When LuP5O14 (type II) is measured, the unit cell is a = 12.81 Å, b = 12.71 Å, c = 12.34 Å.

When AlFe (Pm-3m, CsCl type) is measured, the unit cell is a = 2.903 Å.

When FeSe (P63/mmc, NiAs type) is measured, the unit cell is a = 3.617 Å, c = 5.88 Å.

Researchers measured TaO2 (P42/mnm, rutile) and found that its unit cell is a = 4.71 Å, c = 3.06 Å.

When LaBiSe3 (orthorhombic) is measured, the unit cell is a = 11.41 Å, b = 11.45 Å, c = 4.01 Å.

Researchers measured KAl3Si3O10(OH)2 (muscovite) and found that its unit cell is a = 5.192 Å.

When Tb (P63/mmc, hcp, 294 K) is measured, the unit cell is a = 3.61 Å.

Researchers measured NaBa3Mn4(Si4O10(OH)2)(Si2O7)O2(OH)(H2O) (strakhovite) and found that its unit cell is a = 23.42 Å, b = 12.27 Å, c = 7.18 Å.